Values from experiment

As measured, Ba0.6K0.4Fe2As2 is found to have a superconducting temperature of 35 K.
Ta3Sn (Pm-3n, A15) was studied experimentally, and its superconducting temperature equals 6.4 K.
As measured, Tl2Ba2Ca2Cu3O10 (ceramic, Tl-2223, tetragonal, zero resistance, as-sintered, nominal Tl1.7Ba2Ca2.3Cu3Oz) is found to have a superconducting temperature of 118 K.
(Cu0.5C0.5)Ba2Ca3Cu4O11 (oxygen excess delta, optimum Tc) was studied experimentally, and its superconducting temperature equals 117 K.
RhP was studied experimentally, and its superconducting temperature equals 1.2 K.
As measured, TaS2 (4Hb) is found to have a superconducting temperature of 2.7 K.
As measured, Mo (zero-disorder value) is found to have a superconducting temperature of 0.92 K.
As measured, Bi2Sr2Ca2Cu3O10 (Bi-2223, approximate, in Ag-sheathed tape) is found to have a superconducting temperature of 110 K.
Bi2Sr2Ca2Cu3O10 (oxygen-doped) was studied experimentally, and its superconducting temperature equals 108 K.
As measured, La1.9Sr0.1CuO4 (transition midpoint; nominal O4) is found to have a superconducting temperature of 30 K.
Nb (wire, residual resistance ratio 1400) was studied experimentally, and its superconducting temperature equals 9.3 K.